Values from experiment

- TiO2 (P42/mnm, rutile, donor, singly ionised vacancy, from thermal activation energy, for O vacancy): defect level below the conduction band (experimental) 325 meV
- GaP (donor on P site, excited 1s(E) state, not the ground state, for O): defect level below the conduction band (experimental) 58 meV
- SiC (6H, donor, C site, probably the two cubic sites, for N): defect level below the conduction band (experimental) 125 meV
- GaAs (shallow donor, Si on Ga site, for Si): defect level below the conduction band (experimental) 5 meV
- ZnSe (donor, for Cl): defect level below the conduction band (experimental) 26.2 meV
- Si (donor, 1s(A1) ground state, for P): defect level below the conduction band (experimental) 45 meV
- ZnO (donor, for H): defect level below the conduction band (experimental) 25 meV
- Ge (substitutional double donor, singly ionised state D+ (+/++), for Te): defect level below the conduction band (experimental) 330 meV
- SiC (6H, donor, hexagonal site, for N): defect level below the conduction band (experimental) 85 meV
- GaN (donor, ion-implanted, for Si): defect level below the conduction band (experimental) 28 meV
- Ge (donor, substitutional, for P): defect level below the conduction band (experimental) 12.9 meV
- SiC (P63mc, 4H, donor, hexagonal site, Nd = 1.2e17 cm-3, for N): defect level below the conduction band (experimental) 47 meV